compound, source, density [g/cm³]
"Y (P63/mmc, hcp, 293 K)", measured, 4.5
Tm (298 K), measured, 9.3
HgGaTe2 (tetragonal), measured, 7.3
FeAs (orthorhombic), measured, 7.8
CuInSnS4 (cubic), measured, 4.9
"CuInS2 (roquesite, calculated from cell)", measured, 4.8
"SiC (hexagonal, c = 1.5117 nm)", measured, 3.2
"UB4 (P4/mbm, UB4 type, directly measured, not X-ray)", measured, 9.3